{"formula": "GaN (free exciton)", "source": "experimental", "exciton binding energy [meV]": 28}
{"formula": "ZnS (P63mc, wurtzite)", "source": "experimental", "exciton binding energy [meV]": 40}
{"formula": "GaP", "source": "experimental", "exciton binding energy [meV]": 19}
{"formula": "ZnO (free exciton, n=1, approximate)", "source": "experimental", "exciton binding energy [meV]": 60}
{"formula": "Si (at or below 4.2 K)", "source": "experimental", "exciton binding energy [meV]": 14.3}